{"formula": "CdTe (acceptor, singly charged (V_Cd -), for Cd vacancy)", "source": "experimental", "defect level above the valence band [eV]": 0.1}